| compound | elastic constant C11 [GPa], measured |
|---|---|
| RbBr (Fm-3m, NaCl type, adiabatic, 298 K) | 31.63 |
| LiF | 113.7 |
| KCl (adiabatic) | 40.95 |
| Ti0.8619Cr0.1381 (β, brine quenched, 298 K) | 139.9 |
| ZrSiO4 (zircon) | 423 |
| CsI (300 K) | 24.524 |
| K (Im-3m, bcc, 295 K) | 3.71 |
| Zn (77 K) | 176.77 |
| GaAs (constant electric field) | 118.8 |
| Ag2Al (P63/mmc, hcp, 298 K) | 141.5 |
| W | 515 |
| CsCl (Pm-3m, CsCl structure, adiabatic, 298 K) | 36.8 |